Task: give the experimental result for Ag3AsS3 (at 10600 nm, d15).
Answer: second-harmonic coefficient 11 pm/V